Reported measurements

Q: What monoclinic angle β has been measured for Nd4Si9Al5O30N (W-phase, approximate composition from EDAX)?
A: 107.8 °.

Q: What monoclinic angle β has been measured for Pb2Cu(PO4)(CrO4)(OH) (vauquelinite)?
A: 93.97 °.

Task: give the experimental result for Tl(B5O6(OH)4)(H2O)2 (monoclinic).
Answer: monoclinic angle β 94.16 °

Q: What monoclinic angle β has been measured for Ca3.2H0.6Si2O7(OH) (killalaite, subcell; weak reflections indicate doubled a and c)?
A: 97.76 °.

Q: What monoclinic angle β has been measured for K2(VO)3(HPO4)4?
A: 112.84 °.

Q: What monoclinic angle β has been measured for DyIr3B2 (ErIr3B2 type)?
A: 91.1 °.

Q: What monoclinic angle β has been measured for (NH4)3PO4(H2O)3 (monoclinic)?
A: 94.13 °.

Task: give the experimental result for MnWO4 (MgWO4 type).
Answer: monoclinic angle β 89.1 °

Q: What monoclinic angle β has been measured for Na3Mg3Al3Si7O22(OH)2 (nyböite)?
A: 104.11 °.

Q: What monoclinic angle β has been measured for CuTe2I (CuTe2Cl type)?
A: 135 °.

Q: What monoclinic angle β has been measured for CdNa3P3O10(H2O)12?
A: 90 °.

Task: give the experimental result for Gd3Fe28.0Cr1.0H4.2 (powder).
Answer: monoclinic angle β 97.17 °

Q: What monoclinic angle β has been measured for Al(OH)3 (gibbsite)?
A: 94.53 °.

Q: What monoclinic angle β has been measured for Te(SeO3)O?
A: 90.825 °.

Q: What monoclinic angle β has been measured for W2As3 (monoclinic)?
A: 124.8 °.

Q: What monoclinic angle β has been measured for Gd2O3 (monoclinic)?
A: 100.1 °.

Q: What monoclinic angle β has been measured for K2Ga2P8O24 (Ga2K2P8O24 type)?
A: 101.04 °.

Task: give the experimental result for CaMn3Al2(PO4)4(OH)2(H2O)8 (whiteite-(CaMnMn), monoclinic).
Answer: monoclinic angle β 111.74 °

Q: What monoclinic angle β has been measured for KMg3AlSi3O9.9(OH)0.16F1.84 (fluorophlogopite 1M)?
A: 100.07 °.

Q: What monoclinic angle β has been measured for Li3BN2 (β, monoclinic)?
A: 112.96 °.

Q: What monoclinic angle β has been measured for Sc2Si2O7 (thortveitite)?
A: 102.72 °.

Task: give the experimental result for (NH4)2CrO4.
Answer: monoclinic angle β 115.17 °

Task: give the experimental result for NaCr(SiO3)2 (diopside type).
Answer: monoclinic angle β 107.44 °

Q: What monoclinic angle β has been measured for Sr(SnCl3)2(H2O)5?
A: 116.1 °.